Measured properties

Q: What unit cell has been measured for SiC (α, wurtzite)?
A: a = 3.081 Å, c = 5.039 Å.

Q: What unit cell has been measured for U0.5Y0.5O1.75 (Fm-3m, fluorite, limiting solid solution, anion vacancies)?
A: a = 5.4 Å.

Task: give the experimental result for ErGaMnO4 (R-3m, (1,1)-type).
Answer: unit cell a = 3.474 Å, c = 25.3 Å

Task: give the experimental result for Sr1.273CoO3 (2H-BaNiO3-related composite structure, c2 of Sr chain subcell in modulated composite).
Answer: unit cell c = 3.982 Å

Q: What unit cell has been measured for CsBO2 (cubic)?
A: a = 6.82 Å.

Q: What unit cell has been measured for HgAgF4 (I4/mcm, KBrF4 type)?
A: a = 5.524 Å, c = 10.92 Å.

Task: give the experimental result for Bi2K (cF24).
Answer: unit cell a = 9.52 Å

Task: give the experimental result for KLuP2O7 (NaFeP2O7 (I) type).
Answer: unit cell a = 7.545 Å, b = 10.776 Å, c = 8.537 Å

Task: give the experimental result for SnSe (film, orthorhombic, from Se-enriched and stoichiometric precursors, Sn-deficient film, 298 K).
Answer: unit cell a = 11.48 Å, b = 4.17 Å, c = 4.39 Å

Q: What unit cell has been measured for SiC (hexagonal)?
A: a = 3.07 Å.

Q: What unit cell has been measured for YBa2Cu2.75Ni0.25O7 (ceramic, nominal composition, oxygen content 7-delta)?
A: a = 3.834 Å, b = 3.877 Å, c = 11.674 Å.

Q: What unit cell has been measured for CdAl2Te4 (tetragonal)?
A: a = 5.999 Å, c = 12.19 Å.

Q: What unit cell has been measured for Tl0.9Pb0.1Sr2Y0.5Ca0.5Cu2O7?
A: a = 3.813 Å, c = 12.058 Å.

Task: give the experimental result for Cu2ZnSiS4 (α, orthorhombic).
Answer: unit cell a = 7.436 Å

Q: What unit cell has been measured for CeCo2Ni (R-3m, PuNi3 type)?
A: a = 4.96 Å, c = 24.65 Å.

Q: What unit cell has been measured for ThMn12 (I4/mmm, ThMn12 type)?
A: a = 8.7 Å, c = 5 Å.